Measured properties

In the laboratory, Nb (heat of atomization) shows a cohesive energy of 172 kcal/mol.

According to lab measurements, As (heat of sublimation) has a cohesive energy of 69 kcal/mol.